Laboratory data

Pb4FeSb6S14 (jamesonite, monoclinic, short axis is a, 298 K) | measured | monoclinic angle β 91.8 °
PbMn8O16 (coronadite) | measured | monoclinic angle β 90.38 °